Q: What piezoelectric coefficient d33 has been measured for BaTiO3 (ceramic, 3 at.% Li-doped, poled, 96.9% dense)?
A: 260 pC/N.

Q: What piezoelectric coefficient d33 has been measured for ((Bi0.5Na0.5TiO3)0.94(Bi0.5Ag0.5TiO3)0.06)0.94(BaTiO3)0.06?
A: 168 pC/N.

Task: give the experimental result for PbMg0.2367Nb0.4733Ti0.29O3 ([001] poled, small signal).
Answer: piezoelectric coefficient d33 1540 pC/N

Task: give the experimental result for PbZr0.53Ti0.47O3 (ceramic, poled).
Answer: piezoelectric coefficient d33 285 pC/N

Task: give the experimental result for Bi0.4633Na0.39K0.0733Ba0.0733TiO3 (ceramic).
Answer: piezoelectric coefficient d33 126 pC/N

Q: What piezoelectric coefficient d33 has been measured for SbSI (298 K)?
A: 1300 pC/N.

Task: give the experimental result for Na0.472Bi0.472Ba0.056TiO3 (doped with 0.14 at% Mn, poled, along [001], 298 K).
Answer: piezoelectric coefficient d33 483 pC/N

Q: What piezoelectric coefficient d33 has been measured for K0.5Na0.5NbO3 (doped with 1% Sr)?
A: 110 pC/N.

Task: give the experimental result for Ba0.88Ca0.12Zr0.12Ti0.88O3 (ceramic).
Answer: piezoelectric coefficient d33 215 pC/N

Q: What piezoelectric coefficient d33 has been measured for PbTiO3 (ceramic)?
A: 60 pC/N.

Task: give the experimental result for K0.582Na0.388Li0.03Nb0.8Ta0.2O3 (ceramic, poled, sintered 1120 C 8 h).
Answer: piezoelectric coefficient d33 229 pC/N

Q: What piezoelectric coefficient d33 has been measured for BaTiO3 (ceramic, commercial piezoceramic grade, possibly modified)?
A: 135 pC/N.

Task: give the experimental result for Bi3TiNbO9 (ceramic, poled ceramic).
Answer: piezoelectric coefficient d33 5 pC/N

Task: give the experimental result for Pb0.5Bi0.5Ti0.5Sc0.15Fe0.35O3 (ceramic).
Answer: piezoelectric coefficient d33 172 pC/N

Task: give the experimental result for Ba0.85Ca0.15Ti0.9Hf0.1O3 (ceramic, R-O-T phase boundary).
Answer: piezoelectric coefficient d33 540 pC/N

Q: What piezoelectric coefficient d33 has been measured for BaMgF4?
A: 8 pC/N.

Q: What piezoelectric coefficient d33 has been measured for PbTiO3?
A: 160 pC/N.

Task: give the experimental result for Bi4Ti2.985(Cu0.3333Nb0.6667)0.015O12 (ceramic, 298 K).
Answer: piezoelectric coefficient d33 38 pC/N

Task: give the experimental result for K0.8Na0.2NbO3 ([001]C-poled).
Answer: piezoelectric coefficient d33 110 pC/N

Task: give the experimental result for Pb3MgNb2O9 (ceramic, field-induced, maximum, at 1.2 MV/m bias, 291 K).
Answer: piezoelectric coefficient d33 240 pC/N

Task: give the experimental result for Na0.395K0.1Bi0.505Ti0.995Fe0.005O3 (ceramic, poled, 298 K).
Answer: piezoelectric coefficient d33 150 pC/N

Q: What piezoelectric coefficient d33 has been measured for Bi0.3Pb0.7Sc0.3Ti0.6Mn0.0333Nb0.0667O3 (ceramic, poled ceramic, near morphotropic phase boundary)?
A: 210 pC/N.

Q: What piezoelectric coefficient d33 has been measured for CdS (hexagonal 6mm)?
A: 10.3 pC/N.

Q: What piezoelectric coefficient d33 has been measured for Ba0.85Ca0.15Ti0.9Hf0.1O3 (ceramic, rhombohedral-tetragonal phase boundary, 298 K)?
A: 550 pC/N.

Q: What piezoelectric coefficient d33 has been measured for Pb(Ni0.3333Sb0.6667)0.05(Zr0.52Ti0.48)0.95O3 (ceramic, perovskite, poled, mixed tetragonal and rhombohedral phases)?
A: 269 pC/N.

Q: What piezoelectric coefficient d33 has been measured for ((K0.49Na0.49Li0.02)(Nb0.72Sb0.03Ta0.25)O3)0.99(CaZrO3)0.01 (ceramic, 001-textured, F001 82%)?
A: 391 pC/N.

Q: What piezoelectric coefficient d33 has been measured for Ba0.87Pb0.03Ca0.10TiO3 (ceramic, composition converted from mass percent)?
A: 115 pC/N.

Task: give the experimental result for Hf0.9Ce0.1O2 (film, effective, converse effect).
Answer: piezoelectric coefficient d33 7.2 pC/N

Task: give the experimental result for Bi0.4875Na0.4375K0.05Ba0.025TiO3 (ceramic, 298 K).
Answer: piezoelectric coefficient d33 109 pC/N

Q: What piezoelectric coefficient d33 has been measured for Bi4.92Gd0.08Ti3FeO15 (ceramic)?
A: 24 pC/N.

Task: give the experimental result for LiNbO3.
Answer: piezoelectric coefficient d33 9.2 pC/N

Q: What piezoelectric coefficient d33 has been measured for Pb(Mg0.2333Nb0.4667Ti0.3)O3 (film)?
A: 160 pC/N.